formula & method & elastic constant C33 [GPa] \\
\hline
Zn (P63/mmc, hcp, 298 K) & experiment & 61 \\
Be (P63/mmc, hcp, adiabatic, 298 K) & experiment & 354 \\
BaTiO3 (constant field) & experiment & 162 \\
FeSiO3 (ferrosilite (orthorhombic pyroxene), 298 K) & experiment & 175 \\
ZnS (hexagonal, 298 K) & experiment & 138 \\
ZnS (hexagonal, 293 K) & experiment & 141 \\
Mg1.84Fe0.16SiO4 (olivine, 298 K) & experiment & 238 \\
KAl3Si3O10(OH)2 (muscovite, natural crystal, monoclinic treated as hexagonal, 298 K) & experiment & 55 \\
Pr (P63/mmc, α, double close-packed hexagonal, 300 K) & experiment & 57 \\
LiNbO3 & experiment & 245 \\
SiO2 (quartz) & experiment & 106 \\
Al2SiO5 (sillimanite) & experiment & 388 \\
SiC (hexagonal, 298 K) & experiment & 564 \\
CdS (hexagonal) & experiment & 94 \\
CaB2Si2O8 (danburite, 298 K) & experiment & 211 \\